Pb(PO3)2 (polymetaphosphate, mean over all PO4 tetrahedra, for P-O) by measurement -> bond length 1.5 Å
Cs2S (for Cs-S) by measurement -> bond length 3.4 Å
Al2SiO5 (P-1, kyanite, mean over six-coordinated Al4 site, for Al-O) by measurement -> bond length 1.9 Å
FeCl2 (CdX2 type, for Fe-Cl) by measurement -> bond length 2.5 Å
Li(NH3)1.6C10.6 (stage-1 graphite intercalation compound, for C-C) by measurement -> bond length 1.4 Å
GaU (oC32, for Ga-U) by measurement -> bond length 2.6 Å
P3N3Br6 (Pnma, cyclic trimer, orthorhombic, shorter of two listed P-N bonds, molecular crystal, for P-N) by measurement -> bond length 1.6 Å
V7Al45 (α', V(3)-V(3), for V-V) by measurement -> bond length 2.6 Å
SbNbO4 (shortest Sb(III)-O distance, for Sb-O) by measurement -> bond length 2 Å
Fe2TiO4 (Fd-3m, spinel, for Fe-O) by measurement -> bond length 2 Å
ZrTe3 (P21/m, ZrSe3 type, variant B, intrachain chalcogen pair, for Te-Te) by measurement -> bond length 2.8 Å
GdFe2 (Laves phase, for Fe-Fe) by measurement -> bond length 2.6 Å
Na2Pd(CN)4(H2O)3 (ion 1, C1-N1, uncorrected for thermal motion, for C-N) by measurement -> bond length 1.2 Å
ThRh4B4 (P42/nmc, CeCo4B4 type, shortest metal-metal distance, for Rh-Rh) by measurement -> bond length 2.7 Å
AgSCN (for N-C) by measurement -> bond length 1.2 Å
UGe2 (orthorhombic, for U-U) by measurement -> bond length 3.9 Å
SrCl2(H2O)6 (P321, for Sr-O) by measurement -> bond length 2.6 Å
Ge0.64Si0.36 (amorphous, hydrogenated alloy (a-Ge-Si:H), for Ge-Ge) by measurement -> bond length 2.5 Å
AmOCl (P4/nmm, PbFCl type, single M-Cl bond, for Am-Cl) by measurement -> bond length 3.1 Å
PdTe2 (CdX2 type (layered), for Pd-Te) by measurement -> bond length 2.7 Å
Re (P63/mmc, hcp (A3), for Re-Re) by measurement -> bond length 2.7 Å
NaCu(CN)2(H2O)2 (within the polymeric chain, for Cu-N) by measurement -> bond length 2 Å
Ba8Pt4Yb3O17.5 (Pm-3m, shortest Ba-O, for Ba-O) by measurement -> bond length 2.8 Å
Nb2O5 (I4/mmm, M, shortest bond at Nb(1) site, uncertainty 0.09 A, for Nb-O) by measurement -> bond length 1.9 Å